Experimental results

As measured, GaN (P63mc, wurtzite) is found to have a unit cell of a = 3.19 Å, c = 5.18 Å.

As measured, SmFe10.8Ti1.2 (I4/mmm, ThMn12 type) is found to have a unit cell of a = 8.561 Å, c = 4.792 Å.

MnNb2O6 (columbite) was studied experimentally, and its unit cell equals b = 5.752 Å.

YBa2Cu3O7 (film, top layer, PLD on SrTiO3 at 751 C, cation disorder) was studied experimentally, and its unit cell equals c = 11.679 Å.